Measured properties

| formula | formation enthalpy [kcal/mol], measured |
|---|---|
| Hg(CNS)2 | 50.2 |